{"formula": "Ba3GaSb3 (orthorhombic)", "source": "measured", "unit cell": "a = 14.12 Å, b = 21.17 Å, c = 7.13 Å"}
{"formula": "NdRh1.2Sn4.1 (Pm-3n, Pr3Rh4Sn13 type)", "source": "measured", "unit cell": "a = 9.68 Å"}
{"formula": "Ni10P3Sn5 (powder, T3, triclinic Ni10P3Sn5 type)", "source": "measured", "unit cell": "a = 6.46 Å"}
{"formula": "Al2CuMg (S', orthorhombic)", "source": "measured", "unit cell": "a = 4.01 Å, b = 9.25 Å, c = 7.15 Å"}
{"formula": "Cu2GeSe3 (tetragonal)", "source": "measured", "unit cell": "c = 5.49 Å"}
{"formula": "CoNi2(BO3)2 (powder, kotoite type)", "source": "measured", "unit cell": "a = 5.42 Å, b = 8.35 Å, c = 4.48 Å"}
{"formula": "CuO (monoclinic)", "source": "measured", "unit cell": "a = 4.69 Å, b = 3.42 Å, c = 5.13 Å"}
{"formula": "InGaMnO4 (R-3m, (1,1)-type)", "source": "measured", "unit cell": "a = 3.34 Å"}
{"formula": "CdAl2S4 (tI14 defect sphalerite superstructure)", "source": "measured", "unit cell": "a = 5.56 Å, c = 10.32 Å"}
{"formula": "CuGa2.5In2.5Se8 (F-43m, film, sphalerite, cubic sphalerite subcell, spray pyrolysis)", "source": "measured", "unit cell": "a = 5.76 Å"}
{"formula": "PbHfS3 (orthorhombic)", "source": "measured", "unit cell": "c = 13.92 Å"}
{"formula": "Fe2B (body-centered tetragonal)", "source": "measured", "unit cell": "a = 5.11 Å"}
{"formula": "Rb (Im-3m, bcc (A2), 90 K)", "source": "measured", "unit cell": "a = 5.63 Å"}
{"formula": "Be3Al2Si6O18 (P6/mcc, beryl)", "source": "measured", "unit cell": "a = 9.21 Å, c = 9.18 Å"}
{"formula": "Pb2Mn2Si2O9 (kentrolite)", "source": "measured", "unit cell": "a = 7.01 Å, b = 11.07 Å, c = 9.98 Å"}
{"formula": "Cu2ZnSnS4 (I-4, powder, kesterite)", "source": "measured", "unit cell": "a = 5.41 Å, c = 10.85 Å"}